Experimental results

According to lab measurements, Ag (298 K) has a linear thermal expansion coefficient of 19 10⁻⁶/K.
According to lab measurements, LiSrAlF6 (P-31c, colquiriite, Cr3+-doped, along a) has a linear thermal expansion coefficient of 25 10⁻⁶/K.
According to lab measurements, SiO2 (amorphous, average of literature values, 293 K) has a linear thermal expansion coefficient of 0.41 10⁻⁶/K.
According to lab measurements, B4C (ceramic, mean) has a linear thermal expansion coefficient of 3.11 10⁻⁶/K.
In the laboratory, Ge shows a linear thermal expansion coefficient of 5.78 10⁻⁶/K.
According to lab measurements, LiAlSiO4 (β-eucryptite, along a, 298 to 873 K) has a linear thermal expansion coefficient of 6.1 10⁻⁶/K.
In the laboratory, Mo5SiB2 (T2, tetragonal D8, 298 K) shows a linear thermal expansion coefficient of 6 10⁻⁶/K.
According to lab measurements, SrF2 (200 K) has a linear thermal expansion coefficient of 15.7 10⁻⁶/K.
According to lab measurements, AlN (hexagonal, along a) has a linear thermal expansion coefficient of 5.27 10⁻⁶/K.
In the laboratory, Al (293.15 K) shows a linear thermal expansion coefficient of 22.87 10⁻⁶/K.
According to lab measurements, Cu3Sn (298 to 373 K) has a linear thermal expansion coefficient of 18.4 10⁻⁶/K.
According to lab measurements, Al2O3 (ceramic, typical value) has a linear thermal expansion coefficient of 8 10⁻⁶/K.